Reported measurements

[measured] Pd2Si (C22): unit cell = a = 6.48 Å, c = 3.42 Å
[measured] NH4PF6(NH4F) (P4/nmm, I (tetragonal), C-centred cell setting C4/nmm, 298 K): unit cell = a = 7.88 Å, c = 10.9 Å
[measured] Ca2.7Sr0.3Co4O9 (powder, misfit-layered cobaltite, rock-salt sublattice of misfit structure, oxygen content 9+delta): unit cell = b = 4.597 Å
[measured] AgPb16As18Sb27S84 (montpelvouxite, triclinic): unit cell = a = 8.556 Å, b = 21.868 Å, c = 22.107 Å
[measured] Sm2S3 (α (orthorhombic)): unit cell = a = 7.382 Å, c = 3.974 Å
[measured] MgZn2 (P63/mmc, MgZn2 type (C14)): unit cell = c = 8.5 Å
[measured] CrCl3(H2O)6 (trans-[CrCl2(H2O)4]Cl·2H2O isomer): unit cell = b = 6.832 Å
[measured] AlPO4 (berlinite (trigonal)): unit cell = a = 4.942 Å
[measured] VAs (MnP type): unit cell = a = 6.317 Å, b = 5.879 Å, c = 3.334 Å
[measured] Ag (Fm-3m, powder, fcc): unit cell = a = 4.087 Å
[measured] CoCrFeNi (fcc): unit cell = a = 3.575 Å
[measured] Ga2InAsSe3 (powder, cubic): unit cell = a = 5.611 Å